Values from experiment

formula	extinction coefficient (experimental)
MgAl2O4 (ceramic, at wavelengths 0.83-2.5 mm)	0.001
Ta (at 632.8 nm)	2.6
Al2O3 (at 330000 nm, sapphire, along c)	0.003
Cr (at 4762 nm)	14.7
SiO2 (amorphous, at 100 nm, fused silica)	0.8
Ni (at 775 nm)	4.28
Ag (yellow light)	3.67
Ir (at 632.8 nm)	5.09